[experimental] Ag0.876Pd0.124 (film, fcc, as-fired thick-film conductor, composition from average measured Pd:Ag ratio): unit cell = a = 4.049 Å
[experimental] MoS2 (P63/mmc, molybdenite type (C7)): unit cell = a = 3.16 Å, c = 12.32 Å
[experimental] Y0.9Pr0.1Ba2Cu3O6.95: unit cell = a = 3.818 Å, b = 3.872 Å, c = 11.62 Å
[experimental] Hg3O2SO4 (P3121): unit cell = a = 7.03 Å, c = 9.98 Å
[experimental] Cu0.5Fe2.5O4 (Fd-3m, spinel): unit cell = a = 8.413 Å
[experimental] Ti40Mn49V11 (P63/mmc, C14 Laves): unit cell = a = 4.88 Å, c = 7.98 Å
[experimental] Ta2PdSe6: unit cell = a = 10.423 Å, b = 3.375 Å, c = 12.196 Å
[experimental] Fe1.2In1.87Se4 (R-3m, ZnIn2S4 type, three-packet): unit cell = a = 4.08 Å, c = 39.96 Å
[experimental] Sr(In0.67Re0.33)O3 ((NH4)3FeF6 type): unit cell = a = 8.297 Å
[experimental] PbFe3(PO4)(SO4)(OH)6 (corkite, synthetic): unit cell = a = 7.308 Å, c = 16.855 Å
[experimental] AlPd2 (PbCl2 type): unit cell = a = 5.41 Å, b = 4.06 Å, c = 7.77 Å
[experimental] Ca4Mg(UO2)2(CO3)6F2(H2O)17 (albrechtschraufite, triclinic cell): unit cell = b = 13.419 Å
[experimental] Th2Ag (I4/mcm, C16): unit cell = a = 7.581 Å, c = 5.854 Å
[experimental] FeSb2Te (skutterudite): unit cell = a = 9.112 Å
[experimental] IrPS (pyrite type, 298 K): unit cell = a = 5.65 Å
[experimental] BaGa2As2 (200 K): unit cell = a = 7.495 Å, b = 9.901 Å, c = 7.643 Å
[experimental] NbB2 (P6/mmm, AlB2 type (C32), ideal composition): unit cell = a = 3.089 Å, c = 3.303 Å
[experimental] Li0.90Ni0.4Mn0.4Co0.2O2 (R-3m, R-3m layered, electrode after calendar aging at 60 C): unit cell = a = 2.854 Å, c = 14.325 Å
[experimental] AmH2 (Fm-3m, fluorite): unit cell = a = 5.348 Å
[experimental] NbF3 (Pm-3m, ReO3 type): unit cell = a = 3.929 Å
[experimental] Mg(BH4)2 (P6122, 100 K): unit cell = a = 10.354 Å, c = 37.055 Å
[experimental] MgCo2O4 (Fd-3m, spinel): unit cell = a = 8.107 Å
[experimental] BaSi2 (P4332, SrSi2 type): unit cell = a = 6.715 Å
[experimental] Pb(Zr0.3478Ti0.3922Ni0.052Zn0.0347Nb0.1733)O3 (ceramic, tetragonal perovskite, 130 nm grains, 99% dense, 298 K): unit cell = a = 4.047 Å, c = 4.053 Å